Laboratory data

formula & method & Poisson's ratio \\
\hline
Al2O3 (R-3c, α, corundum) & experiment & 0.254 \\
Ti2AlC (P63/mmc) & experiment & 0.19 \\
PbTe (polycrystal, cubic, isotropic average from single-crystal data, 293 K) & experiment & 0.27 \\
Ba2DyAlO5 (ceramic) & experiment & 0.233 \\
VC (polycrystal, 298 K) & experiment & 0.17 \\
Si3N4 (reinforcement particles) & experiment & 0.27 \\
SiC (ceramic, X-ray elastic constant from (2.0.15) plane, sintered, textured) & experiment & 0.17 \\
(ZrO2)0.88(Y2O3)0.12 (Fm-3m, cubic, typical composition, 12% yttria) & experiment & 0.29 \\
Al67Ti25Ni8 (Pm-3m, L1_2) & experiment & 0.2 \\
Ca48Mg27Cu25 (amorphous) & experiment & 0.236 \\
Bi (rhombohedral) & experiment & 0.33 \\
Si3N4 (ceramic, hot pressed) & experiment & 0.22 \\
BaSO4 (barite) & experiment & 0.31 \\
ZrO2 (ceramic, cubic, cubic form) & experiment & 0.32 \\
CaF2 (Fm-3m, fluorite, Hill average of single-crystal constants, 298 K) & experiment & 0.284 \\
BiCuSeO & experiment & 0.25 \\
SiO2 (amorphous, film, thermally grown oxide) & experiment & 0.2 \\
Al2O3 (sapphire) & experiment & 0.29 \\
La (P63/mmc, A3 (hexagonal)) & experiment & 0.288 \\
TlCl (Pm-3m, CsCl type, Hill average from single-crystal constants, 300 K) & experiment & 0.33 \\
U (Cmcm, orthorhombic α (A20), annealed, 298 K) & experiment & 0.21 \\
CoF2 (P42/mnm, rutile, Hill average from single-crystal elastic constants, 298 K) & experiment & 0.347 \\
MgSiO3 (perovskite) & experiment & 0.2 \\
W (wire) & experiment & 0.28 \\